formula	hyperfine field (experimental) [T]
Fe (dilute implanted 91mY impurity in Fe host, isomeric state, for Y, 0.01 K)	30.7
EuFe2(As0.87P0.13)2 (mean of the hyperfine field distribution, for Fe, 4.2 K)	4.1
SrFe12O19 (P63/mmc, powder, magnetoplumbite, 4f1 site, for Fe, 298 K)	48.7
HoCo12B6 (18g site, 57Fe-doped, for Fe, 4.2 K)	6.6
Fe3O4 (magnetite, Fe site with isomer shift 0.25 mm/s, for Fe, 300 K)	49
Fe (dilute impurity in iron host, for Th)	31
SrFe12O19 (P63/mmc, powder, magnetoplumbite, 4f2 site, for Fe, 298 K)	51.3
Ca0.5La0.5FeO2.618 (powder, perovskite, octahedral Fe3+, S=5/2, first component, for Fe)	51.3
MgFe2O4 (ceramic, B site, slow-cooled, extrapolated to 0 K, for Fe, 0 K)	54
Zn0.45Fe2.55O4 (powder, spinel, octahedral B site, average of field distribution, fine co-precipitated powder, for Fe, 298 K)	36.8
FeSn2 (C16, for Fe, 100 K)	15.2
FeS (P-62c, troilite, natural troilite in L6 chondrite, for Fe, 298 K)	31.14
FeOOH (goethite (α), for Fe, 77 K)	50
GaFeO3 (zero applied field, single Fe site fit, for Fe, 5 K)	49.2
Fe (for Fe, 4.2 K)	33.93
Fe2O3 (maghemite (γ), both sextets, for Fe, 298 K)	50